Reported measurements

## Sn
Lab-measured results
cohesive energy: 3.14 eV per atom

## Tl (sublimation enthalpy at 298 K, 298 K)
Lab-measured results
cohesive energy: 1.8659 eV per atom